Experimental results

By experiment, one obtains for CuSO4(H2O)5 (water-water bond with O...O 2.76 A, angle 172 deg, for O-H) a bond length of 1 Å.
By experiment, one obtains for Pd20Sb7 (R-3, rhombohedral, shortest, for Pd-Sb) a bond length of 2.6 Å.
Measurements on MgSiO3 (R-3, ilmenite, mean over the six bonds of the octahedral site, for Si-O) yield a bond length of 1.8 Å.
By experiment, one obtains for Mn11Si19 (P-4n2, shortest of several inequivalent distances, for Si-Si) a bond length of 2.4 Å.
Measurements on LiTl (Pm-3m, CsCl type, for Li-Tl) yield a bond length of 3 Å.
Measurements on FeCO3 (siderite, cation-oxygen distance, six-fold site mean, for Fe-O) yield a bond length of 2.1 Å.
By experiment, one obtains for K2CuCl4(H2O)2 (water, for O-H) a bond length of 0.97 Å.
Measurements on KU2(PO4)3 (R-3c, powder, NZP type (β), rhombohedral, six equal bonds, for K-O) yield a bond length of 2.9 Å.
By experiment, one obtains for CsHgCl3 (Pm-3m, perovskite, for Cs-Cl) a bond length of 3.8 Å.
By experiment, one obtains for Al2Si4O10(OH)2 (P-1, pyrophyllite-1Tc, mean over AlO4(OH)2 octahedron, for Al-O) a bond length of 1.9 Å.
Measurements on (ClS)2N(MoCl5(NSCl)) (P21/c, in anion, for S-Cl) yield a bond length of 2 Å.
Measurements on Pt2(NH3)4(OH)2(NO3)2 (P-1, for Pt-N) yield a bond length of 2 Å.
By experiment, one obtains for Li2SnO3 (C2/c, β, for Li-O) a bond length of 2.1 Å.
By experiment, one obtains for TiO2 (P42/mnm, rutile, for Ti-O) a bond length of 2 Å.
By experiment, one obtains for EuErCuTe3 (Cmcm, KZrCuS3 type, Er-Te2, longer of two distances, for Er-Te) a bond length of 3 Å.
By experiment, one obtains for CuS (P63/mmc, covellite, for S-S) a bond length of 2.1 Å.
By experiment, one obtains for CaCO3 (Pnma, aragonite, mean of 9 distances, for Ca-O) a bond length of 2.5 Å.
By experiment, one obtains for Kr (solid, for Kr-Kr) a bond length of 4 Å.
By experiment, one obtains for MnTe (P63/mmc, NiAs type, for Mn-Mn) a bond length of 3.3 Å.
Measurements on Ce (hexagonal, to closest atom in basal plane, for Ce-Ce) yield a bond length of 3.6 Å.
Measurements on Eu2Si2O7 (RE Di E, mean over 7-coordinated Eu site, second site, for Eu-O) yield a bond length of 2.4 Å.
Measurements on Rb2Pt(CN)4Cl0.30(H2O)3 (P4mm, shorter of two intrachain distances, for Pt-Pt, 298 K) yield a bond length of 2.9 Å.
Measurements on Li2Te (Fm-3m, anti-fluorite, for Li-Te) yield a bond length of 2.8 Å.
Measurements on CuSn (P63/mmc, NiAs type, for Cu-Cu) yield a bond length of 2.5 Å.